Laboratory data

| composition | density [g/cm³], measured |
|---|---|
| CsGa(SeO4)2(H2O)12 | 2.3 |
| SiO2 (quartz, citrine gemstone, specific gravity) | 2.6 |
| Ga0.42Al0.58As (300 K) | 4.4 |
| CsCdDySe3 (153 K) | 5.8 |
| Al2O3 (R-3c, ceramic, α, implant grade, >99.7% purity, 3.6 um grains) | 4 |
| Hf (rounded to integer) | 13 |
| Ni2FeAs2 (oregonite) | 7 |
| Mo2C (hexagonal, theoretical density) | 9.1 |
| Pa (body-centered tetragonal) | 15 |
| Ga(B2P2O7(OH)5) (monoclinic, calculated from X-ray cell) | 3 |
| Ac | 10 |
| ZrF3 | 4.3 |